Measured properties

## Cu (at 500 nm)
Lab-measured results
extinction coefficient: 2.3

## ZnTe (film, at 650 nm, evaporated layer)
Lab-measured results
extinction coefficient: 0.21

## Pb (at 206 nm)
Lab-measured results
extinction coefficient: 2.2

## Cu (at 589.3 nm)
Lab-measured results
extinction coefficient: 2.6

## ZnTe (film, at 700 nm)
Lab-measured results
extinction coefficient: 0.19

## Cr (at 564 nm)
Lab-measured results
extinction coefficient: 4.4

## Ir3Si5 (film, at 1549.8 nm, polycrystalline film)
Lab-measured results
extinction coefficient: 2.3

## CoSi2 (Fm-3m, at 620 nm, fluorite)
Lab-measured results
extinction coefficient: 1.8